Laboratory data

Al0.9328Zn0.0672 (Fm-3m, fcc) was studied experimentally, and its unit cell equals a = 4.044 Å.
La0.8Y0.2TiO3 (powder, orthorhombic perovskite, 298 K) was studied experimentally, and its unit cell equals a = 5.566 Å, b = 5.623 Å, c = 7.93 Å.
As measured, Mg5Al4Si6O22(OH)2 (gedrite) is found to have a unit cell of a = 18.53 Å, b = 17.74 Å, c = 5.25 Å.
As measured, YCr3S6 (orthorhombic) is found to have a unit cell of b = 10.93 Å.